Measured properties

composition & method & isomer shift [mm/s] \\
\hline
FeSb2 (relative to alpha-Fe, for Fe, 300 K) & experiment & 0.44 \\